According to lab measurements, K2Pb(SO4)2 (at 589 nm, palmierite) has a refractive index of 1.7. According to lab measurements, Al2SiO5 (at 589 nm, andalusite, natural, 1.1% of Al replaced by Mn, Fe, Ti, least principal value) has a refractive index of 1.6. According to lab measurements, NaKMnSi4O10 (P-1, manaksite, white light, greatest principal value) has a refractive index of 1.6. According to lab measurements, LiNbO3 (at 633 nm, trigonal, along c) has a refractive index of 2.2. In the laboratory, Na2Si2O5 (P21/c, at 589 nm, natrosilite, least principal value) shows a refractive index of 1.5. According to lab measurements, PbO (at 589 nm, massicot) has a refractive index of 2.5. In the laboratory, ZnS (F-43m, at 404.7 nm, sphalerite) shows a refractive index of 2.5. In the laboratory, Mg3B2(OH)6(PO4)2(H2O)6 (at 589 nm, lueneburgite, least principal value) shows a refractive index of 1.5. In the laboratory, UO2(NO3)2(H2O)6 (at 589 nm, orthorhombic, middle principal value) shows a refractive index of 1.5. According to lab measurements, ZnS (P63mc, at 589 nm, wurtzite, 293 K) has a refractive index of 2.4. In the laboratory, Na16(Si4O6(OH)5)2(Si8O15(OH)6)(OH)10(H2O)28 (C2, at 589 nm, revdite, natural, Khibiny, middle principal value) shows a refractive index of 1.5. In the laboratory, NaH2AsO4(H2O) (at 589 nm, least principal value, 298 K) shows a refractive index of 1.5.